compound & method & refractive index \\
\hline
InAs (at 563 nm, 298 K) & experiment & 4.32 \\
YPO4 (at 589 nm, xenotime, along c) & experiment & 1.816 \\
NH4H2PO4 (at 365.3 nm, in the basal plane, 298 K) & experiment & 1.5457 \\
LiAlSi2O6 (at 589 nm, spodumene, approximate average for gem material) & experiment & 1.66 \\